According to lab measurements, InAs0.05Sb0.95 (polycrystal, cubic, n-type, measured at 6 um, 300 K) has an electronic permittivity of 12.8.
According to lab measurements, RbBr has an electronic permittivity of 2.33.
According to lab measurements, SrTiO3 has an electronic permittivity of 5.56.
In the laboratory, NaAlSi2O6(H2O) (analcime, at optical frequencies) shows an electronic permittivity of 2.21.
In the laboratory, HfSe2 (P-3m1, CdI2 type, in the basal plane, 298 K) shows an electronic permittivity of 8.05.
In the laboratory, CdS (P63mc, wurtzite, along c) shows an electronic permittivity of 5.23.
In the laboratory, HgTe (300 K) shows an electronic permittivity of 15.2.
In the laboratory, C shows an electronic permittivity of 5.5.
According to lab measurements, GaP0.56As0.44 (n below 1e16 cm-3, 300 K) has an electronic permittivity of 9.53.
In the laboratory, CsCl shows an electronic permittivity of 2.6.
According to lab measurements, Te (along c, 298 K) has an electronic permittivity of 38.
In the laboratory, InSb (400 K) shows an electronic permittivity of 14.4.
According to lab measurements, HgSe (F-43m, zincblende) has an electronic permittivity of 15.9.
In the laboratory, UO2 (Fm-3m, fluorite, 298 K) shows an electronic permittivity of 5.3.
In the laboratory, NaBr (low temperature) shows an electronic permittivity of 2.64.
In the laboratory, Sb2Se3 (in the basal plane) shows an electronic permittivity of 13.7.
In the laboratory, PbSe (1e+17 carriers per cm³, bulk n-type, oscillator fit, 298 K) shows an electronic permittivity of 23.
In the laboratory, KCl (square of refractive index, labelled sodium D line) shows an electronic permittivity of 2.13.
According to lab measurements, EuS (Fm-3m, rocksalt, 298 K) has an electronic permittivity of 4.7.
In the laboratory, ZnS shows an electronic permittivity of 5.13.
According to lab measurements, As2S3 (at about 2 um wavelength, along a) has an electronic permittivity of 8.9.
According to lab measurements, Si3N4 (amorphous, film) has an electronic permittivity of 4.
In the laboratory, CdTe (from reflectivity near 600 cm-1) shows an electronic permittivity of 7.2.
In the laboratory, Se (gray (trigonal), high frequency, in the basal plane) shows an electronic permittivity of 7.
In the laboratory, AgCl (Fm-3m) shows an electronic permittivity of 3.9.
In the laboratory, AlN (film, pulsed laser deposited in 0.1 Pa N2) shows an electronic permittivity of 4.49.
In the laboratory, In2Se3 shows an electronic permittivity of 9.53.
In the laboratory, NaBr (square of refractive index) shows an electronic permittivity of 2.6.
According to lab measurements, LiNbO3 (in the basal plane) has an electronic permittivity of 5.06.
In the laboratory, SnSe (along c, 298 K) shows an electronic permittivity of 16.
According to lab measurements, CaF2 has an electronic permittivity of 2.06.
In the laboratory, LiCl shows an electronic permittivity of 2.747.